Reported measurements

S (yellow, 293 K) by measurement -> linear thermal expansion coefficient 64 10⁻⁶/K
HfO2 by measurement -> linear thermal expansion coefficient 6 10⁻⁶/K
AlN (323 K) by measurement -> linear thermal expansion coefficient 3.1 10⁻⁶/K
Fe3C (polycrystal, cementite, average, ferromagnetic state below Curie temperature) by measurement -> linear thermal expansion coefficient 6.8 10⁻⁶/K
Nb (100 K) by measurement -> linear thermal expansion coefficient 4.84 10⁻⁶/K
CaSO4(H2O)2 (gypsum, along principal axis 1, 313 K) by measurement -> linear thermal expansion coefficient 1.57 10⁻⁶/K
Na (bcc) by measurement -> linear thermal expansion coefficient 70.2 10⁻⁶/K
Cu0.972Sn0.028 (772 K) by measurement -> linear thermal expansion coefficient 19.71 10⁻⁶/K
Ga0.8In1.2Se3 (along a, 300 to 1100 K) by measurement -> linear thermal expansion coefficient 4.7 10⁻⁶/K
Ir (polycrystal, 273 to 1273 K) by measurement -> linear thermal expansion coefficient 7.9 10⁻⁶/K
BaZr0.9Y0.1O3 (ceramic, cubic perovskite, wet air, oxygen-deficient (3-delta), 373 to 1073 K) by measurement -> linear thermal expansion coefficient 8.8 10⁻⁶/K
TiO2 (along c, 298 K) by measurement -> linear thermal expansion coefficient 9.8 10⁻⁶/K